As measured, Na2S2O3(H2O)5 is found to have a density of 1.71 g/cm³.

As measured, Ag2N2O2 (303 K) is found to have a density of 5.75 g/cm³.

PbBi4S7 (orthorhombic) was studied experimentally, and its density equals 6.97 g/cm³.

Ca11(SiO4)4O2S (I-4m2, jasmundite) was studied experimentally, and its density equals 3.03 g/cm³.

As measured, W (bcc, 293 K) is found to have a density of 19.26 g/cm³.

FeS (293 K) was studied experimentally, and its density equals 4.84 g/cm³.

As measured, Sn2SI2 (β, orthorhombic) is found to have a density of 5.325 g/cm³.

H2O (ice Ih, 153.15 K) was studied experimentally, and its density equals 0.9304 g/cm³.

Ag (cast) was studied experimentally, and its density equals 10.53 g/cm³.

As measured, La0.18Y1.82O3 (ceramic, cubic) is found to have a density of 5.13 g/cm³.

As measured, UO2.30 (Fm-3m, fluorite, U2O5 also present) is found to have a density of 11.36 g/cm³.

Fe2O3 (R-3c, hematite, specific gravity of mineral) was studied experimentally, and its density equals 5.26 g/cm³.